Reported measurements

## Mg (atomisation enthalpy at 298 K, 298.15 K)
Measured results
cohesive energy: 147.7 kJ/mol